formula	Néel temperature (experimental) [K]
MnSe (approximate)	150
YMnO3 (P63cm, hexagonal P6_3cm)	70
Sr2IrO4 (I41/acd, polycrystal, canted antiferromagnet, onset of weak ferromagnetism in 10 kOe, approximate)	225
CePd2Si2 (approximate)	10
Cr2BeO4 (Pnma, olivine type, cycloidal spin order)	28
GdBa2Cu3O7 (oxygen content 7-y)	2.24
EuFeO3 (orthoferrite, canted antiferromagnet, printed as Tc)	664
Sr2CoMoO6 (perovskite)	36
DyFeO3 (Dy sublattice ordering)	3.7
TbMnO3 (Pnma, perovskite, Mn sublattice, incommensurate sinusoidal order)	41
ErNiAl4	5.8
ErCrO3 (orthorhombic perovskite)	133
LiDyF4	0.581
MnS (P63mc, wurtzite (B4), approximate)	100
GdNiGe (Pnma, TiNiSi type)	11
LaMn2Si2 (I4/mmm, ThCr2Si2 type, in-plane antiferromagnetic order above the Curie temperature)	470
VCl2 (P-3m1, CdI2 type, 120 degree spiral order)	36
Bi0.57Sr0.4Y0.03FeO3 (nanocrystalline, crystallites 13-26 nm)	710
Gd2O2S	5.7
Gd2Ru2O7 (Fd-3m, pyrochlore)	113
CeAl (CeAl type)	10
ErNiAl	6
NiTiO3	25
HoFeO3 (powder, orthorhombic distorted perovskite, ordering of Ho moments; Fe orders far higher)	6.5